Experimental results

In the laboratory, H2PtCl6(H2O)6 (298 K) shows a density of 2431 kg/m³. According to lab measurements, Ni (99.6% pure, 298 K) has a density of 8890 kg/m³. According to lab measurements, BeAl6O10 (Pbcm) has a density of 3740 kg/m³. In the laboratory, Cd (298 K) shows a density of 8646 kg/m³. According to lab measurements, Zr0.786Y0.214O1.893 (20 wt% Y2O3, no second-phase inclusions) has a density of 5910 kg/m³. According to lab measurements, Dy (α, 298.15 K) has a density of 8551 kg/m³. In the laboratory, (Al2O3)4(H2O) (P6122, akdalaite, 298 K) shows a density of 3680 kg/m³. According to lab measurements, As (rhombohedral) has a density of 5776 kg/m³. In the laboratory, Ag (cubic m3m) shows a density of 10490 kg/m³. In the laboratory, Ag (commercially pure) shows a density of 10500 kg/m³. In the laboratory, NH4F (hexagonal, 298 K) shows a density of 1000 kg/m³. In the laboratory, KAl3Si3O10(OH)2 (muscovite) shows a density of 2880 kg/m³. In the laboratory, Si3N4 (nominal LPCVD silicon nitride, composition may vary) shows a density of 3100 kg/m³. According to lab measurements, Pb2Fe2O5 (tetragonal) has a density of 8180 kg/m³. In the laboratory, FeCl2 (298 K) shows a density of 3160 kg/m³. According to lab measurements, Cu3WO6 (Pa-3) has a density of 6620 kg/m³.